CoGeTe possesses a band gap of around 0.6 eV.

CuLa3GeS7 is a semiconductor whose band gap is around 2.57 eV.